- GaSb (Imma, from site-disordered Imma to site-disordered bcc (tentative), on pressure increase, 298 K): transition pressure (lab-measured) 61 GPa
- GaN (P63mc, wurtzite, to rock-salt (NaCl), on loading): transition pressure (lab-measured) 37 GPa
- KCl (FCC, first shock transition threshold): transition pressure (lab-measured) 2 GPa
- KCl (approximate, calibration point): transition pressure (lab-measured) 2 GPa
- UPd2Al3 (hexagonal, to orthorhombic): transition pressure (lab-measured) 25 GPa
- GaN (P63mc, wurtzite, to rocksalt or NiAs structure, approximate): transition pressure (lab-measured) 50 GPa
- RuO2 (P42/mnm, powder, rutile, to CaCl2 structure): transition pressure (lab-measured) 5 GPa
- Hf (P63/mmc, hcp, to ω): transition pressure (lab-measured) 38 GPa
- KCN (between modifications II and IV, 293 K): transition pressure (lab-measured) 1.9711 GPa
- SmTe (Fm-3m, NaCl type, isostructural electronic transition, Sm(II) to Sm(III)): transition pressure (lab-measured) 7 GPa
- AlAs (F-43m, film, zincblende, to opaque high-pressure beta phase, increasing pressure, 298 K): transition pressure (lab-measured) 12.4 GPa
- CuMoO4 (P-1, α, to triclinic γ-CuMoO4): transition pressure (lab-measured) 0.2 GPa
- GaAs: transition pressure (lab-measured) 19.3 GPa
- AgI: transition pressure (lab-measured) 0.3923 GPa
- Ce (mS4, to tetragonal indium type): transition pressure (lab-measured) 12.2 GPa
- Sm (hhc stacking, to hP4): transition pressure (lab-measured) 6 GPa
- Sm (hP3-Nd type, to mC4-Ce type, 298 K): transition pressure (lab-measured) 105 GPa
- Cs (I, to Cs II, 298 K): transition pressure (lab-measured) 2.26 GPa
- Tb2O3 (C2/m, B-type, to A-type hexagonal): transition pressure (lab-measured) 12 GPa
- CaFeAsF (Cmme, powder, orthorhombic Cmma, to monoclinic P2/n, on increasing pressure, 40 K): transition pressure (lab-measured) 13.7 GPa
- CsF (Fm-3m, NaCl type, to CsCl structure): transition pressure (lab-measured) 2 GPa
- SrS (Fm-3m, B1, to B2 (CsCl type)): transition pressure (lab-measured) 18 GPa
- ZrSiO4 (I41/amd, zircon, to reidite, onset on compression, 373 K): transition pressure (lab-measured) 18.7 GPa
- GaP (to metallic phase): transition pressure (lab-measured) 22.5 GPa